Researchers measured La0.7Pb0.3MnO3 (perovskite) and found that its Curie temperature is 340 K.
When Fe0.507Co0.471V0.022 is measured, the Curie temperature is 1253 K.
Researchers measured Co0.0049Pd0.9951 (mean of Gaussian distribution of Curie temperatures) and found that its Curie temperature is 18.7 K.
When Sn0.9911Mn0.0089Te (Fm-3m, 1e+21 carriers per cm³, NaCl type, p-type, Sn-rich solid solution) is measured, the Curie temperature is 2.5 K.
When Fe (amorphous, film, approximate average ordering temperature, about 2.3 nm layer between Y) is measured, the Curie temperature is 80 K.
When Nd0.67Ba0.33MnO3 is measured, the Curie temperature is 145 K.
Researchers measured La0.5Ba0.5CoO3 (perovskite) and found that its Curie temperature is 180 K.
When YbTiO3 (Pnma) is measured, the Curie temperature is 41 K.